Experimental results

- BaThO3 (Pm-3m, cubic perovskite): unit cell (experimental) a = 4.492 Å
- K2MgCl4 (I4/mmm, K2NiF4 type): unit cell (experimental) a = 4.94 Å, c = 15.58 Å